Measured properties

In the laboratory, HgO (trigonal) shows a density of 11.14 g/cm³.
According to lab measurements, TaN (δ) has a density of 15.6 g/cm³.
In the laboratory, AlF3 (288 to 298 K) shows a density of 3.07 g/cm³.
According to lab measurements, Na4Al3Si3O12Cl (sodalite, specific gravity, natural gem material) has a density of 2.24 g/cm³.
According to lab measurements, Cu0.5In2.5S4 (Fd-3m, spinel) has a density of 4.85 g/cm³.
According to lab measurements, Fe3Al2Si3O12 (almandine, printed as specific gravity) has a density of 4.32 g/cm³.
According to lab measurements, Mg2Al4Si5O18 (orthorhombic) has a density of 2.51 g/cm³.
According to lab measurements, CaMgSi2O6 (C2/c, diopside) has a density of 3.28 g/cm³.
In the laboratory, Cd (initial density of shock-compression samples) shows a density of 8.64 g/cm³.
In the laboratory, CdSO4 (anhydrous) shows a density of 4.69 g/cm³.
According to lab measurements, MgSO3(H2O)3 (orthorhombic, calculated from X-ray cell) has a density of 2.117 g/cm³.
According to lab measurements, P (black phosphorus) has a density of 2.7 g/cm³.
In the laboratory, B(OH)3 (sassolite) shows a density of 1.45 g/cm³.
In the laboratory, Mg (polycrystal, 99.98% Mg, heat treated) shows a density of 1.74 g/cm³.
According to lab measurements, Er2(SO4)3(H2O)8 (directly measured density) has a density of 3.16 g/cm³.
According to lab measurements, YbCl2 has a density of 5.27 g/cm³.